| compound | Vickers hardness [kgf/mm²], measured |
|---|---|
| CrB2 (load 0.05 kgf) | 2250 |
| Pb2Ag3Sb3S8 (diaphorite, 25 g load, mean of 10 indentations, natural mineral grain) | 241 |
| Nb0.4W0.6 (arc-cast) | 600 |
| FeO(OH) (goethite, natural mineral, mean of reported values) | 659 |
| Ag (fcc, annealed) | 26 |
| Pt (99.99%, vacuum annealed 3 h at 1300 C, 873 K) | 47 |
| Ti (annealed, approximate guide value) | 160 |
| Y3Fe5O12 (Ia-3d, garnet, 298 K) | 1200 |
| SiC (ceramic, engineering ceramic) | 2200 |
| OsB2 | 2500 |
| ZrB2 | 2200 |
| Ni (film, electroplated bright nickel test block, 100 gf load) | 647 |